Measured properties

Mn (fitted where Cv is about half the Dulong-Petit value, calorimetric) | lab-measured | Debye temperature 400 K
Au (from Debye-type fit to thermal expansion) | lab-measured | Debye temperature 180 K
RbCl (Fm-3m, rocksalt, low-temperature limit, calorimetric) | lab-measured | Debye temperature 168 K
Ca (fit over the temperature range, calorimetric, 22 to 62 K) | lab-measured | Debye temperature 226 K
Sb (measured at about half the Debye temperature) | lab-measured | Debye temperature 211 K
NaBr (Fm-3m, NaCl structure, low-temperature limit, elastic, 0 K) | lab-measured | Debye temperature 224 K
Cu (zero-temperature value, extrapolated from 4 K, elastic) | lab-measured | Debye temperature 344.4 K
Zn (from measured elastic constants extrapolated from 4.2 K to 0 K, elastic, 0 K) | lab-measured | Debye temperature 328 K
C8KHg | lab-measured | Debye temperature 301 K
Th (from data near half the Debye temperature, calorimetric) | lab-measured | Debye temperature 140 K
MgO (from liquid-helium-range heat capacity, calorimetric) | lab-measured | Debye temperature 946 K
Mg2NiH4 (Ni-site Debye temperature only, from gamma-ray scattering) | lab-measured | Debye temperature 520 K
AlN (powder, hexagonal, fit to 5-75 K heat capacity, calorimetric) | lab-measured | Debye temperature 825 K
KCl (Fm-3m, sylvine, Debye-function fit to heat capacity data, calorimetric) | lab-measured | Debye temperature 230 K
Cu0.57Zr0.43 (amorphous, approximate value, rapidly quenched, calorimetric) | lab-measured | Debye temperature 200 K
La1.83Sr0.17CuO4 (ceramic, unirradiated, calorimetric) | lab-measured | Debye temperature 365 K